Band gap
- Re2Zr: 0 eV
- ReSi1.75: 0.15 eV
- NbReSi: 0 eV
- Mo2Re: 0 eV